Reported measurements

Q: What unit cell has been measured for K2ZrF6 (orthorhombic)?
A: a = 6.58 Å, b = 11.42 Å, c = 6.94 Å.

Task: give the experimental result for TaN (hexagonal).
Answer: unit cell a = 5.185 Å, c = 2.908 Å